compound	density (experimental) [g/cm³]
(NH4)2SiF6 (listed as specific gravity)	2.01
FeI2 (CdI2 type)	5.32
Ca2SiO4(H2O)0.67 (C2SH(D))	2.98
K2Mg6(Al2Si6O20)F4 (fluorophlogopite)	2.8
CeB6 (cubic, 298 K)	4.69
CO2 (solid)	1.6
C (Fd-3m, diamond, approximate average specific gravity of gem material)	3.52
Ni0.951W0.049 (polycrystal, 293 K)	9.54
As4S4 (α)	3.56
CaZrSi2O7 (C2, gittinsite, calculated from X-ray cell)	3.62
K2O (cubic, listed as specific gravity, 293 K)	2.32
CaMg2Cl6(H2O)12 (tachhydrite)	1.667
BaSO4 (barite, printed as specific gravity)	4.48
NiSb2 (Pnnm, marcasite, 298 K)	7.979
Mn(NH3)6Cl2 (298 K)	1.372
Pb3O4 (tetragonal, 298 K)	9.1